Laboratory data

## SnTe
Experimental results
formation enthalpy: -61 kJ/mol

## CaSO4(H2O)2 (gypsum, 298 K)
Experimental results
formation enthalpy: -2010 kJ/mol

## CsI (cubic)
Experimental results
formation enthalpy: -349 kJ/mol

## TmOCl (298 K)
Experimental results
formation enthalpy: -991 kJ/mol

## K2O3 (298.15 K)
Experimental results
formation enthalpy: -523 kJ/mol

## SnF2 (298 K)
Experimental results
formation enthalpy: -686 kJ/mol

## Ba2SrPuO6 (298.15 K)
Experimental results
formation enthalpy: -3020 kJ/mol

## CaSO4(H2O)0.5 (α, macrocrystalline)
Experimental results
formation enthalpy: -1580 kJ/mol

## NaH
Experimental results
formation enthalpy: -55 kJ/mol

## CdSO4 (298 K)
Experimental results
formation enthalpy: -933 kJ/mol

## Rb2SnCl6 (298 K)
Experimental results
formation enthalpy: -1530 kJ/mol

## Gd2O3 (Ia-3, C-type cubic (bixbyite), 298 K)
Experimental results
formation enthalpy: -1830 kJ/mol

## HgTeO3
Experimental results
formation enthalpy: -442 kJ/mol

## Na8Al6Si6O24Cl2 (sodalite, 298.15 K)
Experimental results
formation enthalpy: -13500 kJ/mol

## Ca2SiO4 (β (larnite), 298 K)
Experimental results
formation enthalpy: -2300 kJ/mol

## FeTiO3 (ilmenite, 298 K)
Experimental results
formation enthalpy: -1240 kJ/mol

## Ca3Fe2(SiO4)1.34(OH)6.64 (298 K)
Experimental results
formation enthalpy: -4990 kJ/mol

## KClO4 (298 K)
Experimental results
formation enthalpy: -433 kJ/mol

## ZrBr2 (trigonal, 298 K)
Experimental results
formation enthalpy: -405 kJ/mol

## CaCO3 (Pnma, aragonite, assessed for consistency with phase equilibria, 298 K)
Experimental results
formation enthalpy: -1210 kJ/mol

## NaBr (298 K)
Experimental results
formation enthalpy: -362 kJ/mol

## La2Ni7
Experimental results
formation enthalpy: -216 kJ/mol

## SrSe (re-evaluated from original calorimetric data, 298.15 K)
Experimental results
formation enthalpy: -396 kJ/mol

## GdH2
Experimental results
formation enthalpy: -196 kJ/mol